KH2PO4 (tetragonal) by measurement -> elastic constant C44 13 GPa
LiF (293 K) by measurement -> elastic constant C44 62.8 GPa
Mn2SiO4 (olivine, 298 K) by measurement -> elastic constant C44 45.3 GPa
NaCl (halite, 290 K) by measurement -> elastic constant C44 12.75 GPa
SrTiO3 (cubic, 298 K) by measurement -> elastic constant C44 124 GPa
SiO2 (α-quartz, 298 K) by measurement -> elastic constant C44 57.2 GPa
Ni2SiO4 (spinel, 298 K) by measurement -> elastic constant C44 106 GPa
Nb (Im-3m, bcc, adiabatic) by measurement -> elastic constant C44 28.7 GPa